Values from experiment

Experiments find that AgGaS2 (in the basal plane, 298 to 973 K) has a linear thermal expansion coefficient of 20.1 10⁻⁶/K.